Experimental results

ThO2 (mean from room temperature to an upper limit within 1205-1508 C) | measured | linear thermal expansion coefficient 9 10⁻⁶/K
MgO | measured | linear thermal expansion coefficient 9.5 10⁻⁶/K
(La0.9Sr0.1)2CuO4 (oxygen-deficient, O4-d, 303 to 1173 K) | measured | linear thermal expansion coefficient 13.8 10⁻⁶/K
LaCo0.7Fe0.1Ni0.2O3 (in air, oxygen-deficient (O3-delta), 1073 to 1273 K) | measured | linear thermal expansion coefficient 18.6 10⁻⁶/K
V (polycrystal, 273 to 313 K) | measured | linear thermal expansion coefficient 7.8 10⁻⁶/K
NaF (Fm-3m, rock-salt, 7.374 K) | measured | linear thermal expansion coefficient 0.0053 10⁻⁶/K
Ni (slope at 0 C from quadratic length fit, 273 K) | measured | linear thermal expansion coefficient 12.36 10⁻⁶/K
Al2O3 (ceramic, 99.94% alumina) | measured | linear thermal expansion coefficient 6.7 10⁻⁶/K